Reported measurements

As40S30Se30 (amorphous, film, at 632.8 nm, before light exposure, film under 100 nm thick) | measured | refractive index 2.722
Au (at 1510 nm, 298 K) | measured | refractive index 0.54
NaF (at 8900 nm) | measured | refractive index 1.258
(NH4)2Ca(SO4)2(H2O) (at 589 nm, koktaite, greatest principal value) | measured | refractive index 1.536
CaWO4 (at 589 nm, along c, 298 K) | measured | refractive index 1.937
TeO2 (uniaxial, along c) | measured | refractive index 2.4305
Be3Al2Si6O18 (P6/mcc, at 589 nm, beryl, natural mineral, in the basal plane) | measured | refractive index 1.588
Pt(NH3)2Cl2 (at 589 nm, least principal value) | measured | refractive index 1.745